formula, source, unit cell
"DyGdLuTbY (P63/mmc, hcp)", experimental, "a = 3.64 Å, c = 5.73 Å"
"CoFe (Pm-3m, CsCl type)", experimental, a = 2.86 Å
Ca3(BO3)2, experimental, "a = 8.63 Å, c = 11.86 Å"
CaI2(H2O)6, experimental, "a = 8.4 Å, c = 4.26 Å"
"Pu (β, monoclinic, 366 K)", experimental, "a = 9.23 Å, b = 10.45 Å, c = 7.82 Å"
"Zr5Ge3 (P63/mcm, D8_8)", experimental, "a = 7.99 Å, c = 5.59 Å"
Li10.35Si1.08Sn0.27P1.65S12 (tetragonal), experimental, "a = 8.68 Å, c = 12.57 Å"
"ZrC (Fm-3m, B1)", experimental, a = 4.68 Å
"Cs2UCl6 (P-3m1, K2GeF6 type)", experimental, "a = 7.48 Å, c = 6.03 Å"
CuO (tenorite), experimental, "a = 4.66 Å, b = 3.42 Å, c = 5.12 Å"
"FeSiO3 (ferrosilite, 298 K)", experimental, "a = 18.43 Å, b = 9.08 Å, c = 5.24 Å"
"Yb (Fm-3m, fcc, 298 K)", experimental, a = 5.49 Å
"K2Zn(CN)4 (Fd-3m, spinel)", experimental, a = 12.56 Å
MgO (cubic), experimental, a = 4.21 Å
Ba2CaNiAl2F14 (BaMnGaF7 type), experimental, "a = 13.62 Å, b = 5.22 Å, c = 14.65 Å"
NiGaMnO4 (spinel), experimental, a = 8.38 Å
"Ca2Lu8(SiO4)6O2 (P63/m, apatite)", experimental, "a = 9.28 Å, c = 6.68 Å"
"ZnO (Fm-3m, rock-salt (NaCl), metastable, retained after pressure release)", experimental, a = 4.28 Å
"Ta2O5 (P6/mmm, δ')", experimental, "a = 7.16 Å, c = 11.52 Å"
Na2KC60 (simple cubic), experimental, a = 14.12 Å
"PtTl2 (I4/mcm, CuAl2 type)", experimental, "a = 6.82 Å, c = 5.56 Å"
PuF4 (monoclinic), experimental, "a = 12.59 Å, c = 8.29 Å"
"Pb4Ce6Si6O24(OH)2 (apatite, hydrothermally synthesized)", experimental, "a = 9.77 Å, c = 7.19 Å"
"CaTl3 (Pm-3m, ordered Cu3Au type)", experimental, a = 4.8 Å
"NaEr9(SiO4)6O2 (P63/m, powder, apatite)", experimental, "a = 9.32 Å, c = 6.73 Å"
NaF, experimental, a = 4.62 Å
"K2LiCuF6 (Fm-3m, cubic elpasolite)", experimental, a = 7.93 Å
LaCl3 (hexagonal), experimental, "a = 7.48 Å, c = 4.36 Å"
"BaNi2Fe16O27 (P63/mmc, W-type)", experimental, c = 32.81 Å
"NdIr4B4 (P42/n, NdCo4B4 type)", experimental, "a = 7.62 Å, c = 3.97 Å"
"UNi2 (P63/mmc, C14)", experimental, "a = 4.96 Å, c = 8.23 Å"
"SmOI (P4/nmm, PbFCl type)", experimental, a = 4.01 Å